Fe0.5TiS2 (against Fe metal, for Fe, 78 K) by measurement -> isomer shift 0.91 mm/s
Fe2O3 (maghemite, tetrahedral A-site Fe3+, vs alpha-Fe, approximate, for Fe, 298 K) by measurement -> isomer shift 0.26 mm/s
SrFe6Cr6O19 (4f2 site, relative to Rh, paramagnetic, for Fe, 870 K) by measurement -> isomer shift -0.17 mm/s
EuCu5 (relative to EuF3/SmF3, 151Eu 21.6 keV, for Eu, 8 K) by measurement -> isomer shift -8.2 mm/s
EuBr3 (against Eu2O3, for Eu, 298 K) by measurement -> isomer shift -0.06 mm/s
Fe0.9O (Fe2+, relative to Fe foil, for Fe) by measurement -> isomer shift 1.08 mm/s
BaFeO4 (relative to alpha-Fe, for Fe, 300 K) by measurement -> isomer shift -0.87 mm/s
TmFe4B (against alpha-Fe, 6i site, for Fe, 77 K) by measurement -> isomer shift -0.06 mm/s
FeCr (sigma, relative to alpha-Fe, one of four inequivalent Fe sites, for Fe, 298 K) by measurement -> isomer shift -0.43 mm/s
EuCl2 (153Eu 97-keV transition, relative to Eu2O3, for Eu, 4.2 K) by measurement -> isomer shift 17 mm/s
(NH4)2WO2S2 (against W metal at 10 K, 100.1 keV transition, for W, 10 K) by measurement -> isomer shift -0.041 mm/s
FeBr2(H2O)4 (relative to alpha-Fe, for Fe, 298 K) by measurement -> isomer shift 1.22 mm/s
CaZrTi0.4Nb0.8Fe0.8O7 (polycrystal, zirconolite, relative to metallic iron at 298 K, octahedral Fe site, for Fe, 298 K) by measurement -> isomer shift 0.34 mm/s
La13.5Fe44.5B42 (relative to α-Fe, for Fe, 4.2 K) by measurement -> isomer shift 0.146 mm/s
Ba0.3Nd0.7CoO3 (pseudocubic, high-energy line, 57Co-doped sample as source, against 310 stainless steel, for Fe, 298 K) by measurement -> isomer shift 0.46 mm/s
AuCl3 (relative to Au/Pt source at 4.2 K, for Au, 4.2 K) by measurement -> isomer shift 0.83 mm/s
LaFeO3 (powder, orthorhombic perovskite, relative to metallic iron at room temperature, for Fe, 298 K) by measurement -> isomer shift 0.36 mm/s
Fe4(Fe(CN)6)3 (insoluble Prussian blue, high-spin Fe3+ site, relative to Fe metal, for Fe, 1.6 K) by measurement -> isomer shift 0.57 mm/s
GaP (vs CuI; dilute 129I impurity from implanted 129mTe, after laser annealing, probably substitutional site, for I, 4.2 K) by measurement -> isomer shift -0.59 mm/s
Sb2O3 (powder, cubic, relative to SnO2 source, for Sb, 78 K) by measurement -> isomer shift -11.32 mm/s
FeOOH (akaganeite, relative to Fe metal; 473 kOe component, for Fe, 77 K) by measurement -> isomer shift 0.52 mm/s
FeCr2S4 (Fd-3m, spinel, relative to stainless steel; source at 25 °C, for Fe, 193 K) by measurement -> isomer shift 0.8 mm/s
SnF2 (relative to β-Sn, for Sn, 77 K) by measurement -> isomer shift 0.8 mm/s
FeS2 (Pnnm, marcasite, relative to metallic iron, for Fe, 81 K) by measurement -> isomer shift 0.37 mm/s